Values from experiment

Task: give the experimental result for MnS.
Answer: melting point 1610 °C

Task: give the experimental result for XeOTeF5(AsF6).
Answer: melting point 160 °C